Experimental results

compound & method & melting point [°C] \\
\hline
FeBe5 (incongruent) & experiment & 1375 \\
Sm3S4 & experiment & 1800 \\
Na2S2O7 & experiment & 403 \\
HfB2 (congruent) & experiment & 3380 \\
CeTl3 (Pm-3m, AuCu3 type) & experiment & 1070 \\
InGaCl4 & experiment & 262 \\
Cd4GeSe6 (incongruent) & experiment & 840 \\
SbCl3 & experiment & 72 \\
OSNCl & experiment & -80 \\
KCl (Fm-3m, rock-salt) & experiment & 770 \\
SnCl2 & experiment & 246.9 \\
LiClO3 & experiment & 129 \\